Reported measurements

| formula | monoclinic angle β [°], measured |
|---|---|
| Y(NH2BH3)3 (monoclinic) | 92.426 |
| CaMg(B3O4(OH)3)2(H2O)3 (hydroboracite) | 102.59 |
| Mg5(BO3)O(OH)5(H2O)2 (wightmanite) | 91.6 |
| Dy2(OH)4SO4(H2O)2 (powder) | 90.034 |
| IrMg2B1.65 (B content from refined site occupancies) | 115.72 |
| Na2SO4(H2O)10 (mirabilite, 297 K) | 107.75 |
| Cs4Si2S6 (monoclinic) | 100.12 |
| NaAl(SiO3)2 (jadeite, diopside type, monoclinic) | 107.5 |
| NaMnSi2O6 (namansilite) | 105.12 |
| WO3 (γ, monoclinic, distorted ReO3 type, 298 K) | 90.88 |
| CaSO4(H2O)2 (gypsum, monoclinic) | 113.83 |
| CuO (powder, calcined at 400 °C, 63 nm crystallites) | 99.111 |
| Rb4Ag4Sn2(P2Se6)3 (monoclinic, 148 K) | 94.31 |
| CaMn(SiO3)2 (johannsenite, diopside type) | 105 |
| CoZn13 (CoZn13 type) | 126.8 |
| LiK2P3O9(H2O) | 99.72 |
| Cd2P3I (powder) | 99.8 |
| Ni48Mn39In9Si4 (polycrystal, 10M monoclinic martensite, as-spun ribbon, 298 K) | 88.96 |
| Pb4FeSb6S14 (jamesonite, monoclinic, short axis is a) | 91.89 |
| LuO(OH) (monoclinic) | 109.5 |
| NbOCl2 (NbOCl2 type) | 105.2 |
| Ag2AsS2 (dervillite) | 99.55 |
| PrP5O14 (monoclinic I) | 89.58 |
| ZnRb2(PO3)4 (P21/n setting) | 102.08 |
| CuWO3F2 | 106.26 |
| CeB8O11(OH)5 | 90.064 |
| CrHo4S7 (Y5S7 type) | 105.75 |
| K3ScCl6 (powder, K3MoCl6 type, 298 K) | 109.03 |
| H2O (ice V, high-pressure phase recovered to zero pressure, 98 K) | 109.2 |
| LiMnBO3 (monoclinic) | 91.8 |
| PuB7O11(OH)(H2O)2I | 90.133 |
| Yb(PO3)3 (monoclinic C-form, Ic setting) | 97.3 |